Values from experiment

compound, source, resistivity [μΩ cm]
Pt, measured, 10.59
Ga (298 K), measured, 15.2
"Pt0.798Ir0.202 (alloy wire, composition converted from percent taken as weight, 293 K)", measured, 32
Sn (average value), measured, 11.4
"Cu (electrolytic copper, annealed, 300 K)", measured, 1.71
Pb (80 K), measured, 4.9
Fe (195 K), measured, 4.9
"Mg (in the basal plane, 298 K)", measured, 4.55
V (673 K), measured, 44
"SrRuO3 (Pnma, GdFeO3 type orthorhombic perovskite, 298 K)", measured, 280
"Bi (along c, 298 K)", measured, 138.3
"Au (Fm-3m, fcc, 298 K)", measured, 2.22
Ni87Fe8Mo5 (298 K), measured, 72
"Lu (P63/mmc, hcp, 295 K)", measured, 52.6
W (1000 K), measured, 25
"Al (Fm-3m, fcc, limit for highest purity, annealed, 273 K)", measured, 2.5
Cu0.973Sn0.027 (273 K), measured, 9.5
"Mg (P63/mmc, hcp, 293 K)", measured, 4.39
Mg (293 K), measured, 4.34
"Au0.087Pd0.913 (15 wt% Au, 400 K)", measured, 19.61
Pd0.953Ru0.047 (293 K), measured, 24.2
"CrO2 (P42/mnm, rutile, conductivity, approximate, 298 K)", measured, 330
"Al (Fm-3m, fcc, 99.996% purity, 293 K)", measured, 2.67
"Pd0.766Cr0.234 (solid-solution alloy, composition converted from wt%)", measured, 100
"V (polycrystal, 500 K)", measured, 34.8
Pu (380 K), measured, 141.4
"Rb (bcc, 77 K)", measured, 2.2
Dy (293 K), measured, 91
"Cu0.284Ni0.716 (30 wt% Cu, 273 K)", measured, 40.19
"Mg (ideal, residual resistivity subtracted, 295 K)", measured, 4.3
"Li (ideal, residual resistivity subtracted, 295 K)", measured, 9.32
"Ru (P63/mmc, hcp, along c, 800 K)", measured, 16.6